Reported measurements

In the laboratory, Cs (bcc, calorimetric, 298 K) shows a Debye temperature of 43 K.
In the laboratory, C (diamond) shows a Debye temperature of 1850 K.
According to lab measurements, Ge (Fd-3m, diamond structure, low-temperature limit, calorimetric) has a Debye temperature of 366 K.
According to lab measurements, U (α, orthorhombic, calorimetric) has a Debye temperature of 160 K.
In the laboratory, VSi2 (film, bilayer film, from parallel-resistor fit to resistivity curve, resistivity) shows a Debye temperature of 555 K.
In the laboratory, EuRu2Ge2 (from anisotropic recoil-free fraction, in the basal plane) shows a Debye temperature of 180 K.
According to lab measurements, Bi (measured at about half the Debye temperature) has a Debye temperature of 119 K.
In the laboratory, S (β, 0 K) shows a Debye temperature of 200 K.
According to lab measurements, Ca (chosen to fit specific heat at 100-300 K, calorimetric, 100 to 300 K) has a Debye temperature of 230 K.
In the laboratory, Sm (limit T to 0 K, calorimetric) shows a Debye temperature of 169 K.
According to lab measurements, Ge (Fd-3m, diamond) has a Debye temperature of 363 K.
According to lab measurements, Sn24P19.3I8 (Pm-3n, type-I clathrate, one Debye plus two Einstein modes fit, calorimetric) has a Debye temperature of 265 K.
In the laboratory, N2 (Pa-3, α, low-temperature limit, calorimetric) shows a Debye temperature of 83.6 K.
In the laboratory, SnSe (Pnma, derived from sound speeds along b, elastic, 300 K) shows a Debye temperature of 142 K.
In the laboratory, Tb (from heat capacity near T = half theta, calorimetric) shows a Debye temperature of 175 K.
According to lab measurements, Tl has a Debye temperature of 79 K.
According to lab measurements, In (from specific heat at T near half the Debye temperature, calorimetric) has a Debye temperature of 140 K.
According to lab measurements, MgO (low-temperature limit, from T^3 law, calorimetric) has a Debye temperature of 946 K.
According to lab measurements, Co (average over temperature range, calorimetric) has a Debye temperature of 445 K.
In the laboratory, Na (Debye fit to specific heat over the temperature range, calorimetric, 50 to 240 K) shows a Debye temperature of 172 K.
According to lab measurements, NiO (Fm-3m, NaCl type, elastic) has a Debye temperature of 578 K.
According to lab measurements, Al63.5Cu24.5Fe12 (icosahedral quasicrystal) has a Debye temperature of 539 K.
According to lab measurements, Mn (298 K) has a Debye temperature of 363 K.
According to lab measurements, Pb5(SiO4)(VO4)2 (hexagonal, Hill average of single-crystal stiffnesses, elastic, 298 K) has a Debye temperature of 240.4 K.
In the laboratory, CoSb3 (Im-3, skutterudite, 99% dense, elastic, 298 K) shows a Debye temperature of 327 K.
According to lab measurements, Cr0.8V0.2 (rounded value quoted with heat capacity curves) has a Debye temperature of 500 K.
In the laboratory, NbN0.84 (Fm-3m, B1, computed per mole of metal atoms only, calorimetric) shows a Debye temperature of 331 K.
According to lab measurements, Cr has a Debye temperature of 598 K.
In the laboratory, GaSb (referred to 0 K) shows a Debye temperature of 266 K.
In the laboratory, Si (Fd-3m, diamond, below 4 K) shows a Debye temperature of 658 K.
According to lab measurements, Zr (chosen to fit specific heat at 100-300 K, calorimetric, 100 to 300 K) has a Debye temperature of 280 K.
In the laboratory, I2 (orthorhombic, 53 K) shows a Debye temperature of 105 K.